Experiments find that GaAs (thick diode, with Ag) has a Schottky barrier for holes of 0.63 eV. Experiments find that SiC (P63mc, 6H, p-type, with Ti) has a Schottky barrier for holes of 0.51 eV. Experiments find that Si (p-type, with NiSi) has a Schottky barrier for holes of 0.43 eV. Experiment gives C (film, diamond, polycrystalline film, with Au) a Schottky barrier for holes of 1.1 eV. Experiment gives InP (p-type, vacuum-cleaved surface, with Au, 300 K) a Schottky barrier for holes of 0.76 eV.